Measured properties

Experiments find that Ca0.15Zr0.85O1.85 (for O) has a diffusion prefactor D0 of 0.062 cm²/s. Experiment gives Fe (with 0.012% Sn, for Fe, 1323 to 1623 K) a diffusion prefactor D0 of 0.297 cm²/s. Experiments find that Cu (for Al) has a diffusion prefactor D0 of 0.045 cm²/s. Experiment gives Al2O3 (R-3c, corundum, representative literature value, for Al, along c) a diffusion prefactor D0 of 0.15 cm²/s.